Measured properties

[experimental] Nb21S8 (I4/m, tetragonal): unit cell = a = 16.794 Å, c = 3.359 Å
[experimental] NaGdTiO4 (tetragonal): unit cell = a = 3.77 Å, c = 12.46 Å
[experimental] CaCrO4 (I41/amd, chromatite, zircon type): unit cell = a = 7.26 Å, c = 6.26 Å
[experimental] CeP5O14 (type I): unit cell = a = 13.11 Å, b = 9.063 Å, c = 8.79 Å
[experimental] Tl4O3 (monoclinic): unit cell = b = 3.45 Å
[experimental] Pb2MgWO6 (orthorhombic): unit cell = a = 7.944 Å
[experimental] NbFe2 (P63/mmc, C14): unit cell = a = 4.84 Å, c = 7.88 Å
[experimental] GdFeO3 (Pbnm setting): unit cell = a = 5.349 Å, b = 5.611 Å, c = 7.669 Å
[experimental] Na2Ti3O7 (monoclinic): unit cell = a = 8.571 Å, b = 3.804 Å, c = 9.135 Å
[experimental] RbCdBr3 (NH4CdCl3 type): unit cell = a = 9.436 Å, b = 4.202 Å, c = 15.607 Å
[experimental] MnS (P63mc, wurtzite): unit cell = c = 6.446 Å
[experimental] YB(OH)4CO3 (moydite-(Y)): unit cell = a = 9.08 Å, b = 12.222 Å, c = 8.911 Å